Measured properties

Q: What elastic constant C35 has been measured for FeSO4(H2O)7 (monoclinic, 298 K)?
A: -1.4 GPa.

Q: What elastic constant C35 has been measured for Li2SO4(H2O) (293 K)?
A: -2.54 GPa.

Q: What elastic constant C35 has been measured for NaAlSi3O8 (low albite, triclinic; x2 parallel to b, x1 perpendicular to b and c)?
A: 7.1 GPa.